| compound | resistivity [μΩ cm], lab-measured |
|---|---|
| Bi (along c, 273 K) | 127 |
| Cd (293 K) | 7.42 |
| Fe (commercial purity, ingot iron, 298 K) | 9.7 |
| Mg (293 K) | 4.66 |
| Ag (fcc, bulk) | 1.6 |
| Ni45Fe55 (film, electroplated) | 45 |
| In (293 K) | 9.16 |
| WO2 (300 K) | 3000 |
| Cr3C2 (orthorhombic, 298 K) | 95 |
| Cd (P63/mmc, hcp) | 7.6 |
| Nd (293 K) | 64.5 |
| Fe0.45Al0.55 (film, approximate, 500 Å epitaxial layer on AlAs/InAlAs/InP) | 60 |
| Fe (pure iron) | 9.8 |
| Al (at 0 or 20 C, not specified which) | 2.83 |
| Eu (298 K) | 91 |
| TiC (ceramic, sintered body, 293 K) | 100 |